composition, source, linear thermal expansion coefficient [10⁻⁶/K]
Pt10Ir (313 K), measured, 8.84
Au (473 K), measured, 14.86
Co (direct measurement), measured, 12.79
"Al2SiO4F2 (topaz, along a)", measured, 4.8
Al, measured, 24.8
"Lu (in the basal plane, 1000 K)", measured, 12
Ni (273 to 1273 K), measured, 18
"MgO (Fm-3m, rocksalt, 298 K)", measured, 10